Experimental results

LiYF4 (incongruent) by measurement -> melting point 815 °C
BaCl2 (cubic) by measurement -> melting point 962 °C
Cs2S2 by measurement -> melting point 460 °C
SnI2 by measurement -> melting point 328 °C
VC (face-centered cubic, approximate) by measurement -> melting point 2750 °C
AuSn2 (incongruent) by measurement -> melting point 308 °C
Al2O3 (ceramic) by measurement -> melting point 2025 °C
Si (diamond) by measurement -> melting point 1410 °C
GeSeI2 by measurement -> melting point 170 °C
ThC2 (Fm-3m, γ, cubic) by measurement -> melting point 2450 °C
Rb2ZrCl6 by measurement -> melting point 768 °C
Bi4Ge3O12 (I-43d, eulytite type) by measurement -> melting point 1040 °C
RuO4 by measurement -> melting point 26 °C
Cu4Ti3 (incongruent, peritectic) by measurement -> melting point 920 °C
KAlSi2O6 (leucite) by measurement -> melting point 1689 °C
HgBr2 (distorted CdI2 type) by measurement -> melting point 237 °C
LiBr (rock-salt) by measurement -> melting point 550 °C
ZnTe (cubic) by measurement -> melting point 1292 °C
Dy2O3 by measurement -> melting point 2385 °C
TaC0.95 (Fm-3m, NaCl type) by measurement -> melting point 3880 °C
LuBa2Cu3O7 (incongruent (peritectic decomposition), in air, oxygen content nominal) by measurement -> melting point 950 °C
ICl by measurement -> melting point 27 °C
Ru4Si3 by measurement -> melting point 1695 °C
Al2O3 (hexagonal) by measurement -> melting point 2072 °C